{"formula": "LiF (cation vacancy, for Li)", "source": "measured", "vacancy migration energy [kcal/mol]": 16}
{"formula": "CaF2 (for F)", "source": "measured", "vacancy migration energy [kcal/mol]": 16}
{"formula": "Ni", "source": "measured", "vacancy migration energy [kcal/mol]": 23}
{"formula": "LiCl (for Li)", "source": "measured", "vacancy migration energy [kcal/mol]": 9.5}